Values from experiment

formula	unit cell (experimental)
Ni(OH)2 (P-3m1, theophrastite)	a = 3.131 Å, c = 4.608 Å
W (Pm-3n, β-W (A15), average of several determinations, 298 K)	a = 5.048 Å
MgZn (β, monoclinic)	a = 16.1 Å, b = 25.8 Å, c = 8.8 Å
NaCN(H2O)2 (150 K)	a = 5.968 Å, b = 10.508 Å, c = 6.572 Å
Ba2SiO4 (orthorhombic)	a = 5.805 Å
(NH4)2Cu(SO4)2(H2O)6 (Tutton salt)	a = 9.27 Å, b = 12.44 Å, c = 6.3 Å
Na2CuP1.5As0.5O7 (powder, monoclinic, 293 K)	a = 14.798 Å, b = 5.729 Å, c = 8.075 Å
In (I4/mmm, tetragonal)	a = 3.253 Å, c = 4.946 Å
ErMg (Pm-3m, CsCl type)	a = 3.748 Å
Fe2O3 (maghemite (γ))	a = 8.335 Å
LaAl4 (I4/mmm, D1_3)	a = 4.42 Å, c = 10.21 Å
UPtIn (P-62m, Fe2P type, along c)	c = 4.058 Å
Ba2MgAlF9 (tetragonal)	a = 20.521 Å, c = 15.082 Å
Mg2Y (P63/mmc, MgZn2 type)	c = 9.8 Å
TbSI (hexagonal)	a = 10.66 Å, c = 4.2 Å
TeCl4 (monoclinic)	a = 16.91 Å, b = 10.36 Å, c = 15.25 Å
Cu2CoGeSe4 (orthorhombic)	a = 5.603 Å
BaBi10B6O25 (powder, orthorhombic cell, Z=8)	a = 6.434 Å, b = 11.763 Å, c = 29.998 Å
K3Na(UO2)(CO3)3(H2O) (P-62c, grimselite)	a = 9.3 Å, c = 8.26 Å
LuMnO3 (orthorhombic perovskite)	a = 5.198 Å, b = 5.788 Å, c = 7.297 Å
W2N (β, L'1)	a = 4.13 Å
SmFe1.1Al0.9 (P63/mmc, MgZn2 type)	a = 5.4 Å, c = 8.75 Å
Nb0.6Pd0.4 (I-43m, A12)	a = 9.77 Å
Ba(Tm0.5Pa0.5)O3 (perovskite, (NH4)3FeF6 structure)	a = 8.692 Å
Ni2.07Mn0.93Ga (5M modulated martensite, basic orthorhombic cell, modulation along b, 220 K)	a = 4.217 Å, b = 4.187 Å, c = 5.548 Å
Ca2MnO3.8F0.2 (I4/mmm, powder, K2NiF4 type, along a, 298 K)	a = 3.702 Å
NiMgBi (C1)	a = 6.15 Å
CoPt3 (Pm-3m, Cu3Au (L1_2) type, ordered at 700 C)	a = 3.831 Å
CaWO4 (scheelite)	a = 5.25 Å, c = 11.4 Å
TiSi2 (TiSi2 type, orthorhombic)	a = 8.236 Å, b = 4.773 Å, c = 8.523 Å
Sr(Zn0.33Ta0.67)O3 (hexagonal ordered Ba(Sr0.33Ta0.67)O3 type perovskite)	a = 5.664 Å, c = 6.951 Å
Ba(Mg0.5W0.5)O3 (Fm-3m, (NH4)3FeF6 type)	a = 8.099 Å